Experimental results

Task: give the experimental result for CaCO3 (aragonite, Pmcn setting).
Answer: unit cell b = 7.97 Å

Q: What unit cell has been measured for KCN (orthorhombic, low-temperature phase, below -104.9 C)?
A: a = 4.24 Å, b = 5.14 Å, c = 6.16 Å.

Task: give the experimental result for Li3FeF6 (α, cryolite-related orthorhombic).
Answer: unit cell a = 9.62 Å, b = 8.49 Å, c = 5.03 Å

Q: What unit cell has been measured for AuCl(PCl3) (monoclinic)?
A: a = 7.23 Å, b = 14.62 Å, c = 6.19 Å.

Q: What unit cell has been measured for HoZn2 (powder, 273 K)?
A: a = 4.45 Å, b = 7.04 Å, c = 7.61 Å.

Q: What unit cell has been measured for Nb5Si3 (tetragonal)?
A: a = 6.57 Å, c = 11.88 Å.

Q: What unit cell has been measured for CsCaF3 (perovskite-type)?
A: a = 4.52 Å.

Q: What unit cell has been measured for Zn10Al6(OH)32(SO4)3(H2O)18 (glaucocerinite)?
A: a = 3.07 Å, c = 32.65 Å.

Task: give the experimental result for CrB (TaB type).
Answer: unit cell a = 2.97 Å, b = 7.86 Å

Task: give the experimental result for AuSn (hcp).
Answer: unit cell a = 4.32 Å, c = 5.52 Å

Q: What unit cell has been measured for Ca3(PO4)2 (P63/mmc, α′-TCP, high-temperature polymorph)?
A: a = 5.35 Å, c = 7.68 Å.

Task: give the experimental result for MgLiBi (ordered antifluorite type).
Answer: unit cell a = 6.75 Å

Task: give the experimental result for CaCu3Mn4O12 (Im-3, cubic perovskite-like).
Answer: unit cell a = 7.24 Å

Q: What unit cell has been measured for Ce (Fm-3m, fcc, 93 K)?
A: a = 4.82 Å.

Q: What unit cell has been measured for K2LiAlF6 (Fm-3m, cubic elpasolite, high-pressure form)?
A: a = 7.87 Å.

Task: give the experimental result for AgHgSCl (orthorhombic).
Answer: unit cell a = 10.24 Å, b = 12.73 Å, c = 9.02 Å

Q: What unit cell has been measured for ZnO (P63mc, powder, wurtzite, biosynthesised at pH 12, crystallite size about 15 nm)?
A: a = 3.25 Å, c = 5.21 Å.

Q: What unit cell has been measured for Tb (α', orthorhombic, 220 K)?
A: a = 3.6 Å, b = 6.24 Å, c = 5.71 Å.

Q: What unit cell has been measured for Ba2Fe30O46?
A: c = 84.1 Å.

Task: give the experimental result for FeCo2O4 (Fd-3m, spinel).
Answer: unit cell a = 8.2 Å

Task: give the experimental result for V6O11 (triclinic Magnéli phase, 298 K).
Answer: unit cell a = 5.45 Å, b = 7 Å, c = 30.06 Å

Task: give the experimental result for Np (powder, α, orthorhombic, Pmcn setting, 298 K).
Answer: unit cell a = 4.72 Å

Task: give the experimental result for TiTe (hexagonal).
Answer: unit cell a = 3.84 Å, c = 6.4 Å

Task: give the experimental result for CaCo0.5W0.5O3 (orthorhombic perovskite).
Answer: unit cell a = 5.6 Å, b = 5.43 Å, c = 7.73 Å